Laboratory data

In the laboratory, FePO4(H2O)2 (strengite, orthorhombic, 298 K) shows a standard entropy of 40.93 cal/(mol K).
According to lab measurements, Al2O3(H2O)3 (298 K) has a standard entropy of 33.51 cal/(mol K).